Laboratory data

composition & method & density [g/cm³] \\
\hline
As2S3 (P21/c, orpiment, given as specific gravity) & experiment & 3.49 \\
LaNa(MoO4)2 (I41/a, scheelite) & experiment & 4.79 \\